Values from experiment

According to lab measurements, Si3N4 (amorphous, film, LPCVD at 750 °C, contains some hydrogen) has a refractive index of 2.

In the laboratory, CaMgSiO4 (Pnma, at 589 nm, monticellite, least principal value) shows a refractive index of 1.6.

In the laboratory, Ca2B6O11(H2O)5 (P21/c, at 589 nm, colemanite, least principal value) shows a refractive index of 1.6.

In the laboratory, ThSiO4 (P21/c, at 589 nm, huttonite, natural type material, greatest principal value) shows a refractive index of 1.9.